Experimental results

According to lab measurements, P4O10 has a heat of fusion of 71.46 kJ/mol.